According to lab measurements, BaS4(H2O) (S4 ion I, central bond S(2)-S(3), for S-S) has a bond length of 2.07 Å. According to lab measurements, K2GeF6 (Mn4+-doped, sample prepared at 0 C, for Ge-F) has a bond length of 1.776 Å. In the laboratory, Ti (P6/mmm, high-pressure hexagonal, high-pressure form retained at atmospheric pressure, for Ti-Ti, 298 K) shows a bond length of 2.67 Å. According to lab measurements, PaOBr3 (C2, to Br(3), for Pa-Br) has a bond length of 2.76 Å. In the laboratory, YBa2Cu4O8 (Cmmm, Y-124, Cu1-O4 site pair, single bond, for Cu-O) shows a bond length of 1.876 Å. In the laboratory, CsBi4Te6 (shortest Bi-Te bond, for Bi-Te) shows a bond length of 2.974 Å. According to lab measurements, BaSrFe4O8 (P-31m, trigonal, for Fe-O) has a bond length of 1.8136 Å. According to lab measurements, NaBH4 (Fm-3m, face-centred cubic, for Na-B) has a bond length of 3.06 Å.